- Na4P2O7(H2O)10 (monoclinic): density (experimental) 1.82 g/cm³
- K2S2O3 (298 K): density (experimental) 2.23 g/cm³